Measured properties

Measurements on Er3Fe5O12 yield a Curie temperature of 542 K. Measurements on YCo3 yield a Curie temperature of 301 K. By experiment, one obtains for Fe1.4Ti0.6O3 (α (titanohematite)) a Curie temperature of 380 K. Measurements on LaFe11.2Co0.7Si1.1 (Fm-3c, NaZn13 type) yield a Curie temperature of 274 K. By experiment, one obtains for Fe3Si a Curie temperature of 823 K. Measurements on FePd (L1_0) yield a Curie temperature of 760 K. Measurements on FeRh (ferromagnetic phase stable above the antiferromagnetic-ferromagnetic transition at 328 K) yield a Curie temperature of 670 K. Measurements on FeRh (Pm-3m, ferromagnetic phase above 328 K) yield a Curie temperature of 668 K. By experiment, one obtains for CeCo12B6 a Curie temperature of 140 K. Measurements on Gd(Co0.92Fe0.08)2 (Laves phase) yield a Curie temperature of 490 K. By experiment, one obtains for Eu0.1La0.9Al2 a Curie temperature of 11 K. Measurements on Co2VO4 (spinel) yield a Curie temperature of 158 K. Measurements on La(Ni0.925Al0.075)13 (amorphous) yield a Curie temperature of 85 K. Measurements on Yb3Fe5O12 (magnetic ordering temperature) yield a Curie temperature of 548 K. By experiment, one obtains for Fe (monolayer, 1.0 monolayer thick on Au(100)) a Curie temperature of 315 K. By experiment, one obtains for UFe10Si2 (I4/mmm, ThMn12 type, approximate) a Curie temperature of 620 K. Measurements on EuB6 yield a Curie temperature of 15 K. Measurements on Sr1.85Pr0.15FeMoO6 (I4/m, polycrystal, tetragonal double perovskite) yield a Curie temperature of 426 K. By experiment, one obtains for CrI3 (monolayer, approximate) a Curie temperature of 45 K. By experiment, one obtains for Ho (conical ferromagnetic to helical antiferromagnetic transition) a Curie temperature of 19 K. Measurements on SmOs2Zn20 (Fd-3m, powder, CeCr2Al20 type, approximate) yield a Curie temperature of 3 K. Measurements on Ti8Mn3Ru18B8 yield a Curie temperature of 120 K. By experiment, one obtains for Fe70Co10B20 (amorphous) a Curie temperature of 721 K. By experiment, one obtains for Cd0.93Cu0.07Cr2Se4 (in 0.9 kOe field, extrapolated from steepest part of magnetization curve) a Curie temperature of 139 K.